composition & method & thermal conductivity [W/(cm K)] \\
\hline
Al2O3 (ceramic, 99% pure, 293 K) & experiment & 0.29 \\
Ir (fcc, 298 K) & experiment & 1.5 \\
BeAl2O4 (alexandrite, Cr-doped (alexandrite), 300 K) & experiment & 0.23 \\
Si3N4 (298 K) & experiment & 0.45 \\
C (Fd-3m, diamond, type IIa, typical value, 293 K) & experiment & 26 \\
C (Fd-3m, diamond, type I, 70 K) & experiment & 37 \\
Li (373 K) & experiment & 0.73 \\
Ta (purity at least 99.9%, 80 K) & experiment & 0.6 \\
W (1700 K) & experiment & 1 \\
InSb (doped, electrical conductivity 2000 S/cm, 298 K) & experiment & 0.17 \\
ZrO2 (973 K) & experiment & 0.02 \\
GaN (P63mc, wurtzite) & experiment & 2.1 \\